Values from experiment

## Ca(H2PO4)2 (P-1, at 610 nm, triclinic, least principal value)
Experimental results
refractive index: 1.548